{"formula": "GaAs (amorphous, film, RF sputtered in argon without hydrogen, optical absorption, 298 K)", "source": "measured", "optical gap [eV]": 1.06}
{"formula": "MgBi2O6 (diffuse reflectance)", "source": "measured", "optical gap [eV]": 1.61}